[experimental] RbBr (300 K): elastic constant C11 = 31.63 GPa
[experimental] CsBr (isothermal, converted from adiabatic, 77 K): elastic constant C11 = 33 GPa
[experimental] Ru (hexagonal, 293 K): elastic constant C11 = 576.3 GPa
[experimental] SiO2 (α-quartz, constant electric field, 298 K): elastic constant C11 = 86.79 GPa
[experimental] GaAs (F-43m, zincblende, adiabatic, 298 K): elastic constant C11 = 118.77 GPa
[experimental] CdS (P63mc, wurtzite, adiabatic, 300 K): elastic constant C11 = 84.31 GPa
[experimental] Ag2Al (P63/mmc, hcp, 298 K): elastic constant C11 = 141.5 GPa
[experimental] MgSiO3 (orthorhombic perovskite): elastic constant C11 = 515 GPa
[experimental] Ru (P63/mmc, hcp, adiabatic, 298 K): elastic constant C11 = 562.6 GPa
[experimental] GaAs (F-43m, zincblende, adiabatic, 298 K): elastic constant C11 = 119.04 GPa
[experimental] CaLa2S4 (cubic, 298 K): elastic constant C11 = 98 GPa
[experimental] Tl (P63/mmc, hcp, 300 K): elastic constant C11 = 40.8 GPa
[experimental] BaF2 (298 K): elastic constant C11 = 92 GPa
[experimental] NH4Cl (solid, 210 K): elastic constant C11 = 44.53 GPa
[experimental] CsBr (Pm-3m, CsCl type, adiabatic, 298 K): elastic constant C11 = 30.63 GPa
[experimental] H2O (hexagonal ice, 270 K): elastic constant C11 = 13.7 GPa